Values from experiment

composition	effective paramagnetic moment (measured) [μB]
Ni (paramagnetic state above Curie point, for Ni)	1.6
TcF6 (for Tc, 300 K)	0.45